Reported measurements

[experimental] AlB12 (β, tetragonal, alternative tetragonal cell assignment, 300 K): unit cell = c = 5.09 Å
[experimental] TlEuS2 (monoclinic, unique axis c): unit cell = a = 7.16 Å, b = 15.86 Å, c = 4.12 Å
[experimental] SiC (174R): unit cell = a = 3.079 Å
[experimental] RbPb2Cl5 (monoclinic): unit cell = a = 8.959 Å, b = 7.973 Å, c = 12.492 Å
[experimental] AlNi (Pm-3m, CsCl type, 298 K): unit cell = a = 2.88 Å
[experimental] EuGe2 (hexagonal, EuGe2 type): unit cell = a = 4.102 Å, c = 4.995 Å
[experimental] CoMnSb (C1): unit cell = a = 5.89 Å
[experimental] KNCO (I4/mcm, tetragonal, 298 K): unit cell = a = 6.07 Å, c = 7.03 Å
[experimental] Ba2CuO3 (orthorhombic, in flowing argon, 973 K): unit cell = a = 4.137 Å, b = 3.799 Å, c = 13.156 Å
[experimental] YbB2 (hexagonal): unit cell = a = 3.25 Å, c = 3.732 Å
[experimental] Ni2(OH)3Br (botallackite type): unit cell = a = 5.502 Å, b = 6.352 Å, c = 5.839 Å
[experimental] Fe5Sb4O12S (P42/mbc, apuanite): unit cell = a = 8.367 Å, c = 17.959 Å
[experimental] K2InCl5(H2O): unit cell = a = 13.905 Å, b = 9.952 Å, c = 7.185 Å
[experimental] HoCo2B2 (I4/mmm, 298 K): unit cell = a = 3.551 Å
[experimental] PbCl2 (orthorhombic): unit cell = a = 9.048 Å, b = 7.623 Å, c = 4.535 Å
[experimental] La0.26Ce0.52Pr0.06Nd0.16Ni3.55Co0.75Mn0.4Al0.3: unit cell = a = 4.989 Å, c = 4.054 Å